- Al2O3 (film, ALD film, with GaN, GaN's edge is higher): size of the valence band offset (measured) 0.1 eV
- CuInSe2 ((001) face, CdS on decapped CuInSe2(001), with CdS): size of the valence band offset (measured) 0.79 eV
- Ga2O3 (HfSiO4 by ALD, with HfSiO4, Ga2O3's edge is higher): size of the valence band offset (measured) 0.02 eV
- HfO2 (film, MOCVD oxide, before GeO2 interlayer growth by annealing, with Ge, Ge's edge is higher): size of the valence band offset (measured) 3 eV
- Si (thermally grown non-crystalline SiO2 on crystalline Si, with SiO2, Si's edge is higher): size of the valence band offset (measured) 4.5 eV
- GaN ((0001) face, MgO on GaN(0001), with MgO): size of the valence band offset (measured) 1.1 eV
- In0.49Ga0.51P (ordered InGaP, lattice-matched, with GaAs, GaAs's edge is higher): size of the valence band offset (measured) 0.4 eV
- AlN (film, AlN grown on GaN, MBE on SiC, with GaN): size of the valence band offset (measured) 0.5 eV
- InP (with Ge, Ge's edge is higher): size of the valence band offset (measured) 0.64 eV
- CuInSe2 (ZnSe on CuInSe2, with ZnSe): size of the valence band offset (measured) 0.7 eV
- AlN (film, AlN/GaN order, SiC or Al2O3 substrate, with GaN, GaN's edge is higher): size of the valence band offset (measured) 0.57 eV
- SiO2 (amorphous, film, with (Al0.14Ga0.86)2O3, (Al0.14Ga0.86)2O3's edge is higher): size of the valence band offset (measured) 1.6 eV
- GaSb ((110) face, amorphous Si on GaSb(110), with Si, Si's edge is higher): size of the valence band offset (measured) 0.05 eV
- PbTiO3 (with SrTiO3, PbTiO3's edge is higher): size of the valence band offset (measured) 1.1 eV
- AlSb (averaged from measurements, with GaSb, GaSb's edge is higher): size of the valence band offset (measured) 0.38 eV
- GaN (film, wurtzite, GaN grown on AlN, strained, with AlN): size of the valence band offset (measured) 0.6 eV
- CdTe (amorphous Si on cleaved CdTe, with Si, Si's edge is higher): size of the valence band offset (measured) 0.75 eV
- ZnSe (approximate value, type-II alignment, with BeTe, BeTe's edge is higher): size of the valence band offset (measured) 1 eV
- GaAs ((001) face, with AlAs, GaAs's edge is higher): size of the valence band offset (measured) 0.54 eV
- GaP (with Si): size of the valence band offset (measured) 0.8 eV
- ZnO ((0001) face, with InN): size of the valence band offset (measured) 0.82 eV
- Ga2O3 (film, thermally oxidised, with GaN, GaN's edge is higher): size of the valence band offset (measured) 1.4 eV
- Cd2SnO4 (film, with ZnS, ZnS's edge is higher, 298 K): size of the valence band offset (measured) 0.74 eV
- ZnS ((001) face, Si(001) substrate, with Si): size of the valence band offset (measured) 1.7 eV
- Ge (p-Ge on n- or p-GaAs, with GaAs): size of the valence band offset (measured) 0.55 eV
- (Al0.20Ga0.80)2O3 (film, Al2O3 deposited by ALD, with Al2O3, (Al0.20Ga0.80)2O3's edge is higher): size of the valence band offset (measured) 0.23 eV
- Si (with AlP, Si's edge is higher): size of the valence band offset (measured) 1.4 eV
- LaAlO3 (film, with Si, Si's edge is higher): size of the valence band offset (measured) 2.6 eV
- LiCoO2 (film, ZrO2 sputter-deposited on LiCoO2, with ZrO2): size of the valence band offset (measured) 1.7 eV